Q: What unit cell has been measured for Al2Ge2O7?
A: a = 7.132 Å, b = 7.741 Å, c = 9.702 Å.

Task: give the experimental result for Ce1.32Pb1.68Ge1.67Se7 (hexagonal).
Answer: unit cell a = 10.542 Å, c = 6.604 Å

Task: give the experimental result for NH4SH (P4/nmm, tetragonal, PH4I type).
Answer: unit cell a = 6.011 Å, c = 4.009 Å

Task: give the experimental result for BaWO4 (I41/a, H0_4 type).
Answer: unit cell a = 5.63 Å, c = 12.73 Å

Task: give the experimental result for AgI (P63mc, β (wurtzite), 353 K).
Answer: unit cell a = 4.597 Å, c = 7.52 Å

Task: give the experimental result for UPt2Si2 (P4/nmm, CaBe2Ge2 type).
Answer: unit cell a = 4.197 Å, c = 9.691 Å

Q: What unit cell has been measured for Mg(NH2)2 (I41/acd)?
A: a = 10.37 Å, c = 20.15 Å.

Q: What unit cell has been measured for CsOH (powder, orthorhombic, 298 K)?
A: a = 4.35 Å, b = 11.99 Å, c = 4.516 Å.

Task: give the experimental result for NaGaP2O7 (NaFeP2O7 (II) type).
Answer: unit cell a = 7.283 Å, b = 7.821 Å, c = 9.462 Å

Task: give the experimental result for Mn3Al2Si3O12 (Ia-3d, garnet, 298 K).
Answer: unit cell a = 11.621 Å

Task: give the experimental result for Mg2Sn (300 K).
Answer: unit cell a = 6.762 Å

Task: give the experimental result for NbAl3 (I4/mmm, D0_22 type, larger face-centred cell).
Answer: unit cell a = 5.438 Å

Task: give the experimental result for Ti2Co (cubic).
Answer: unit cell a = 11.286 Å

Task: give the experimental result for La0.67Ba0.33Mn0.95Ni0.05O3 (ceramic, orthorhombic perovskite).
Answer: unit cell a = 5.514 Å, b = 7.799 Å, c = 5.534 Å

Q: What unit cell has been measured for Cu2ZnGeS4 (tetragonal)?
A: c = 10.521 Å.

Task: give the experimental result for InMg (P4/mmm, L1_0 (AuCu type)).
Answer: unit cell a = 3.24 Å, c = 4.38 Å

Task: give the experimental result for Cr3B4 (orthorhombic, Ta3B4 type).
Answer: unit cell a = 2.984 Å, b = 13.02 Å, c = 2.953 Å

Task: give the experimental result for Al(OH)3 (doyleite).
Answer: unit cell a = 5.002 Å, b = 5.175 Å, c = 4.98 Å

Q: What unit cell has been measured for Ba3Pr(PO4)3 (I-43d, powder, eulytite)?
A: a = 10.501 Å.

Task: give the experimental result for KAlF4 (monoclinic, 4 K).
Answer: unit cell a = 7.34 Å, b = 7.237 Å, c = 6.407 Å

Task: give the experimental result for TiCl3 (P63/mcm, β).
Answer: unit cell a = 6.27 Å, c = 5.82 Å

Q: What unit cell has been measured for NaCaBeSi2O6F (leucophanite)?
A: a = 7.38 Å, c = 9.96 Å.

Task: give the experimental result for Gd0.27In0.24Au0.49 (Im-3m, powder, W type, disordered cubic subcell, annealed at 500 C).
Answer: unit cell a = 3.469 Å

Task: give the experimental result for Sr1.9Ba0.1SiO4 (α').
Answer: unit cell a = 5.674 Å, b = 7.086 Å, c = 9.745 Å

Task: give the experimental result for FeSe (P4/nmm, tetragonal, LiOH type, Fe-rich, 43.8 at.% Se).
Answer: unit cell a = 3.773 Å, c = 5.529 Å

Task: give the experimental result for La (P63/mmc, α, A3, 298 K).
Answer: unit cell a = 3.778 Å

Task: give the experimental result for Mn1.95Cr0.05Sb (P4/nmm, Cu2Sb type, ferrimagnetic state at exchange inversion temperature, 200 K).
Answer: unit cell c = 6.53 Å

Q: What unit cell has been measured for RhAsO4 (P42/mnm, powder, rutile, statistical Rh/As distribution)?
A: a = 4.46 Å, c = 2.973 Å.

Q: What unit cell has been measured for Ti3SnC2 (P63/mmc, polycrystal, 312 MAX phase)?
A: a = 3.137 Å, c = 18.65 Å.

Q: What unit cell has been measured for Tl4PbTe3 (tetragonal)?
A: a = 8.856 Å.

Q: What unit cell has been measured for Al2Se3 (monoclinic)?
A: a = 11.68 Å, b = 6.73 Å, c = 7.33 Å.

Task: give the experimental result for YRu4B4 (I41/acd, LuRu4B4 type).
Answer: unit cell a = 7.454 Å, c = 14.994 Å